Laboratory data

Task: give the experimental result for KF (300 K).
Answer: zone-centre TO phonon 189.7 cm⁻¹